{"formula": "Ag3AuTe2 (petzite, for Au-Te)", "source": "experimental", "bond length [Å]": 2.53}
{"formula": "Ni24.75Co24.75Fe24.75Cr24.75Pd1 (Fm-3m, fcc, average over all atomic pairs, from average lattice)", "source": "experimental", "bond length [Å]": 2.5291}